BaFe12O19 (powder, M-type hexaferrite, treated at 1070 C) by measurement -> Curie temperature 450 °C
FeRh (Pm-3m, CsCl type, about 50 at% Fe; ferromagnetic only above 60 C) by measurement -> Curie temperature 400 °C
Ni0.68Fe0.32 (nominal 68% Ni) by measurement -> Curie temperature 606 °C
Fe3PtN (perovskite) by measurement -> Curie temperature 369 °C
Fe3Pt (disordered alloy) by measurement -> Curie temperature 71 °C
Ni50.0Mn29.0Ga21.0 by measurement -> Curie temperature 99 °C
Co0.8Zn0.2Fe2O4 (Fd-3m, powder, spinel, M-T curve in 0.05 T) by measurement -> Curie temperature 369 °C
Co by measurement -> Curie temperature 1120 °C
Fe3Al (ordered cubic) by measurement -> Curie temperature 500 °C
Ni0.4Zn0.6Mn0.02Fe1.9O4 (ceramic) by measurement -> Curie temperature 200 °C
BaNi0.5Zn0.5Fe17O27 (W-type hexaferrite) by measurement -> Curie temperature 450 °C
CrTe (P63/mmc, B8_1 (NiAs type)) by measurement -> Curie temperature 72 °C
Mg1.0933Fe1.86V0.0467O4 (Fd-3m, ceramic, spinel, quenched from 900 C) by measurement -> Curie temperature 276 °C
Fe79B15.5Si3.5C2 (amorphous) by measurement -> Curie temperature 420 °C
Li0.8125Zn0.075Fe1.2625Mn0.02Ti0.7Al0.15O4 (ceramic) by measurement -> Curie temperature 177 °C
Fe78Mo2B20 (amorphous) by measurement -> Curie temperature 370 °C
Ni0.488Fe0.512 (nominal 50% Ni by weight, hydrogen annealed) by measurement -> Curie temperature 500 °C
(MnO)30(ZnO)20(Fe2O3)50 (polycrystal) by measurement -> Curie temperature 128 °C
Fe0.938Si0.062 (grain-oriented, 3.20% Si by weight) by measurement -> Curie temperature 740 °C
Co0.96Sb0.04 (approximate, 8 wt% Sb, solid solubility limit) by measurement -> Curie temperature 990 °C
Fe0.452Ni0.548 by measurement -> Curie temperature 500 °C
Fe0.512Ni0.488 (50 wt% Ni) by measurement -> Curie temperature 500 °C
Ni0.57Zn0.43Fe2O4 (ceramic, commercial ferrite, may contain minor other components) by measurement -> Curie temperature 280 °C
MgFe1.36Cr0.64O4 (spinel) by measurement -> Curie temperature 160 °C
BaFe18O27 (W-type) by measurement -> Curie temperature 455 °C
Fe2.27Ti0.58Al0.07Mg0.06Mn0.02O4 (Fd-3m, spinel, synthetic equivalent of primary titanomagnetite) by measurement -> Curie temperature 125 °C
Mg1.3Fe1.4Ti0.3O4 (Fd-3m, polycrystal, spinel, quenched from 900 C) by measurement -> Curie temperature 94 °C
Fe73.7Si16.6Al9.7 by measurement -> Curie temperature 500 °C
Fe0.9770Sn0.0230 (bcc) by measurement -> Curie temperature 768 °C
Co0.93Al0.07 (Fm-3m, α (fcc)) by measurement -> Curie temperature 840 °C
Fe0.879Si0.121 (6.5 wt% Si alloy) by measurement -> Curie temperature 700 °C
Pr2Fe17 by measurement -> Curie temperature 9 °C